Experimental results

Researchers measured Ga (orthorhombic) and found that its heat of fusion is 1.33 kcal/mol.